Measured properties

formula	bond length (lab-measured) [Å]
CoZrF6 (R-3, powder, LiSbF6 type, for Co-F, 50 K)	2.02
Os(NH3)5(N2)Cl2 (mean metal-ammonia distance, for Os-N)	2.14
(NSOCl)3 (α, for S-O)	1.403
Dy2(SO4)3(H2O)8 (to O(5), one of eight Dy-O, for Dy-O)	2.312
GeAs (C2/m, SiAs type, shorter of two distances, for Ge-Ge)	2.43
Cs (bcc, for Cs-Cs)	5.24
FeTiO3 (R-3, ilmenite, shorter of two octahedral distances, for Fe-O)	2.078
Mn3(OH)4AsO4 (flinkite, Mn3+ site, octahedral, shortest bond, for Mn-O)	1.8
Sc(OH)3 (Im-3, body-centred cubic, for Sc-O)	2.08
Ba5Sb3 (P63/mcm, Mn5Si3 type, for Ba-Sb)	3.43
KBaBP2O8 (I-42d, shorter P-O bond, terminal O(1), for P-O, 298 K)	1.498
KOsNCl4(H2O)2 (Cmc21, Cl(2) site, for Os-Cl)	2.34
P3N3F6 (cyclic trimer, for P-N)	1.56
Ni(NH3)4(NO2)2 (C2/m, trans, monoclinic, Ni to ammonia N, for Ni-N)	2.109
Be2SiO4 (phenacite, mean of four bonds, site Be1, for Be-O)	1.645
CrI2 (four short bonds of distorted octahedron, for Cr-I)	2.74
K2MoOCl5 (bond trans to the multiply bonded O or N, for Mo-Cl)	2.63
ErRh4B4 (I41/acd, LuRu4B4 type, for Er-Rh)	2.904
NaBr (for Na-Br)	2.986
LiAlSi2O6 (C2/c, spodumene, C-centered clinopyroxene, mean of 6, M1 site, for Al-O)	1.921
Mn1.9P (P-62m, shortest Mn-P distance, for Mn-P)	2.3
BaS (Fm-3m, rock-salt, for Ba-S)	3.194
CsI (for Cs-I)	3.955
Na3(CrMo6O24H6)(H2O)8 (P-1, shortest of three Cr-O distances, for Cr-O)	1.968
Ag3AuTe2 (I4132, petzite, shorter of two Ag-Te distances, for Ag-Te)	2.9
BMn4 (oF40, for B-Mn)	2.19
Sm (R-3m, α, for Sm-Sm, 293 K)	3.607
VSb (P63/mmc, NiAs type, for V-Sb)	2.82
ZrSO (average, coordination number 4, for Zr-S)	2.63
SrAu2Ge2 (I4/mmm, ThCr2Si2 type, for Ge-Ge)	2.46
K3CO3F (R-3c, for C-O)	1.289
HfTe5 (Cmcm, orthorhombic, for Te-Te)	2.763